By experiment, one obtains for H3Sb3P2O14(H2O)10 (for H) an activation energy of ionic conduction of 0.33 eV.
By experiment, one obtains for BaF2 (893 to 1173 K) an activation energy of ionic conduction of 1.6 eV.
Measurements on NaBr (from fit of sigma T, 600 to 723 K) yield an activation energy of ionic conduction of 0.84 eV.
By experiment, one obtains for Li6BaLa2Ta2O12 (for Li) an activation energy of ionic conduction of 0.4 eV.
By experiment, one obtains for La9.33Si5.7Ti0.3O26 (ceramic, apatite, total conductivity (grain plus grain boundary), low-density sintered, for O, 873 to 973 K) an activation energy of ionic conduction of 0.72 eV.
By experiment, one obtains for NaCl (extrinsic, minimum slope, nominally pure crystal, for Na) an activation energy of ionic conduction of 0.69 eV.
By experiment, one obtains for Li6La3ZrTaO12 (garnet, for Li) an activation energy of ionic conduction of 0.42 eV.
Measurements on NaCl (one of two parallel contributions, 793 to 1013 K) yield an activation energy of ionic conduction of 2.1 eV.